Reported measurements

In the laboratory, Li2SO4(H2O)1 (monoclinic, 298 K) shows a piezoelectric coefficient d22 of -15 pC/N. In the laboratory, BiB3O6 (converse effect, axis 2 along monoclinic unique axis) shows a piezoelectric coefficient d22 of -40 pC/N. In the laboratory, NaH3(SeO3)2 (x perpendicular to b' and c', y = b', 193 K) shows a piezoelectric coefficient d22 of 55 pC/N.